Hg4K
Bandgap: 0 eV

Cs2HgSn3S8
Bandgap: 2.72 eV

Hg2Na
Bandgap: 0 eV

K2Hg3Sn2S8
Bandgap: 2.4 eV